V3PN is a metallic conductor, and has no forbidden gap. BC2N has a forbidden gap of 2.0 eV.